According to lab measurements, GaAs (6.3e+17 carriers per cm³, n-type, Si-doped, compensation 0.31, Hall, 110 K) has an electron mobility of 2700 cm²/(V s).
According to lab measurements, Si (1e+15 carriers per cm³) has an electron mobility of 1550 cm²/(V s).
According to lab measurements, ZnO (film, 1.1e+20 carriers per cm³, degenerate n-type, magnetron sputtered film, 298 K) has an electron mobility of 120 cm²/(V s).
According to lab measurements, ZnSe (F-43m, zinc blende, n-type, maximum in purest crystals, 70 K) has an electron mobility of 7000 cm²/(V s).